Table 4. Band gap of some solids
Material	$E_g$ (eV)
Pb₇S₂Br₁₀	2.0
lead selenite	3.17